Values from experiment

composition & method & reflectance [%] \\
\hline
MoS2 (at 400 nm, molybdenite, in air, unpolarised, mean over grains of varied orientation in polished ore) & experiment & 28.4 \\
Ag (at 800 nm) & experiment & 95.2 \\
PbS (Fm-3m, at 540 nm, galena) & experiment & 43.7 \\
Se (at 400 nm) & experiment & 31 \\
AgBi1.6Te2 (at 594 nm, volynskite) & experiment & 55 \\
KFe2S3 (Cmcm, at 400 nm, rasvumite, R1, polished section) & experiment & 15.9 \\
FeCr2O4 (Fd-3m, at 700 nm, chromite) & experiment & 12 \\
C (Fd-3m, at 225 nm, diamond, natural diamond) & experiment & 21.5 \\
KCl (at 82000 nm) & experiment & 36 \\
As8S9 (P2/c, at 625 nm, alacranite, R2, higher of two polarisations) & experiment & 14.9 \\
NiSe (at 700 nm, mäkinenite, R1, polished section) & experiment & 60.2 \\
As4S (at 400 nm, duranusite, R2, higher of two polarisations) & experiment & 42 \\
Ag (at 2000 nm) & experiment & 97.8 \\
Ni (at 375 nm, polished, measured in air, 294 K) & experiment & 40 \\
Co3S4 (at 546 nm, linnaeite) & experiment & 49.5 \\
W (at 308 nm) & experiment & 44.9 \\
TiC (visible light) & experiment & 47 \\
TlCu7Se4 (at 400 nm, crookesite, R1, natural mineral, polished section) & experiment & 33 \\
PtSb0.73Bi0.27 (at 400 nm, stumpflite, R1, polished section) & experiment & 42.7 \\
Ag (at 395 nm, computed from measured optical constants) & experiment & 87 \\
FeS2 (Pnnm, at 546 nm, marcasite, R1, minimum polarised reflectance, in air) & experiment & 49.1 \\
Al (film, at 220 nm, freshly evaporated mirror coating) & experiment & 91.5 \\
Mn3O4 (hausmannite, white light (3050 K source), relative to pyrite 54.5%, mean over orientations, 298 K) & experiment & 17.5 \\
Cu2O (at 589 nm, cuprite) & experiment & 24.6 \\